According to lab measurements, HfO2 has a band gap of 5.7 eV.
In the laboratory, InN (P63mc, wurtzite, approximate, 298 K) shows a band gap of 0.7 eV.
According to lab measurements, CdS (P63mc, wurtzite) has a band gap of 2.47 eV.
According to lab measurements, SiO2 (amorphous, film, approximate value, oxide on Si) has a band gap of 9.0 eV.